Measured properties

As measured, CdS (low-temperature limit, T = 0, elastic) is found to have a Debye temperature of 215 K.

As measured, EuTe (calorimetric) is found to have a Debye temperature of 140 K.

Th (elastic) was studied experimentally, and its Debye temperature equals 164.2 K.

As measured, AlSb (F-43m, zincblende, calorimetric, 80 K) is found to have a Debye temperature of 350 K.

As measured, KCl0.4Br0.6 (elastic) is found to have a Debye temperature of 190 K.

As measured, Nb0.2Re0.2Zr0.2Hf0.2Ti0.2 (bcc, calorimetric) is found to have a Debye temperature of 254.6 K.

RbCaF3 (Pm-3m, perovskite (cubic), from room-temperature elastic constants, Hill average, elastic, 298 K) was studied experimentally, and its Debye temperature equals 358.7 K.

Mo (Im-3m, bcc, 298 K) was studied experimentally, and its Debye temperature equals 380 K.

As measured, NH4Al(SO4)2(H2O)12 (Hill average, from room-temperature elastic constants, elastic, 298 K) is found to have a Debye temperature of 348.7 K.

In (extrapolated to 0 K, normal state, calorimetric) was studied experimentally, and its Debye temperature equals 109 K.

As measured, Mg2SiO4 (Fd-3m, spinel (γ), mean over 350-700 K, from heat capacity, calorimetric, 350 to 700 K) is found to have a Debye temperature of 1019 K.

As measured, La72Ga28 (amorphous, calorimetric) is found to have a Debye temperature of 118 K.

K (limit as T approaches 0 K) was studied experimentally, and its Debye temperature equals 91 K.

La (P63/mmc, α, double c.p.h., 0 K) was studied experimentally, and its Debye temperature equals 142 K.

As measured, Cr (bulk value, not surface) is found to have a Debye temperature of 600 K.

Cu (calorimetric) was studied experimentally, and its Debye temperature equals 348 K.

SiC (P63mc, 6H, 300 K) was studied experimentally, and its Debye temperature equals 1200 K.

(Mo0.6Ru0.4)80P20 (amorphous, calorimetric) was studied experimentally, and its Debye temperature equals 265 K.

As measured, Pt (bulk value, listed beside LEED surface values) is found to have a Debye temperature of 234 K.

As measured, In (Debye curve fitted where Cm = half of 3R, calorimetric) is found to have a Debye temperature of 129 K.

As measured, ZrRh (calorimetric) is found to have a Debye temperature of 300 K.

As measured, HgTe (F-43m, zinc blende) is found to have a Debye temperature of 141.5 K.

As measured, InN (fit over narrow temperature range, calorimetric) is found to have a Debye temperature of 660 K.

Al (fcc, from low-temperature heat capacity, calorimetric) was studied experimentally, and its Debye temperature equals 423 K.

Be (P63/mmc, hcp, 297 K) was studied experimentally, and its Debye temperature equals 1188 K.

As measured, Tl (low temperature limit) is found to have a Debye temperature of 78.5 K.

As measured, ZrZn2 (amorphous, as-sputtered, sample 47, calorimetric) is found to have a Debye temperature of 210 K.

As measured, YB66 (Fm-3c, elastic) is found to have a Debye temperature of 1300 K.

As measured, CaF2 (from Debye-type fit to thermal expansion) is found to have a Debye temperature of 474 K.

As measured, RbBr (Fm-3m, NaCl type, calorimetric) is found to have a Debye temperature of 134 K.

As measured, Rb (Debye fit near T = 0.3 theta, calorimetric) is found to have a Debye temperature of 60 K.

As measured, TaSi2 (from fit to resistivity curve, along [10-10], resistivity) is found to have a Debye temperature of 375 K.